Measured properties

Cr0.0786Zr0.9214 (polycrystal, for Zr, 1227 to 1516 K) | measured | diffusion prefactor D0 0.0159 cm²/s
Ag (self-diffusion, volume diffusion, for Ag) | measured | diffusion prefactor D0 0.895 cm²/s